Experimental results

Measurements on Ba0.05Sr0.95TiO3 (ceramic) yield a ferroelectric Curie temperature of -232 °C.
Measurements on Bi3.6Nd0.4Ti3O12 (ceramic) yield a ferroelectric Curie temperature of 521 °C.
By experiment, one obtains for Pb(Zr0.95Ti0.05)O3 (ceramic) a ferroelectric Curie temperature of 242 °C.
By experiment, one obtains for Pb0.86La0.14(Zr0.65Ti0.35)0.965O3 (ceramic) a ferroelectric Curie temperature of 50 °C.
By experiment, one obtains for PbZr0.95Ti0.05O3 (ceramic, nominal Zr/Ti ratio) a ferroelectric Curie temperature of 230 °C.
Measurements on Pb3CoNb2O9 (perovskite, relaxor) yield a ferroelectric Curie temperature of -70 °C.
By experiment, one obtains for BaTiO3 (perovskite, grown from potassium fluoride flux) a ferroelectric Curie temperature of 120 °C.
Measurements on Pb3CoTa2O9 (perovskite) yield a ferroelectric Curie temperature of -140 °C.
By experiment, one obtains for Ba0.3Sr0.7TiO3 a ferroelectric Curie temperature of -105 °C.
Measurements on LiTaO3 (approximate) yield a ferroelectric Curie temperature of 600 °C.
By experiment, one obtains for LiTaO3 (approximate) a ferroelectric Curie temperature of 618 °C.
By experiment, one obtains for BiFeO3 (perovskite) a ferroelectric Curie temperature of 850 °C.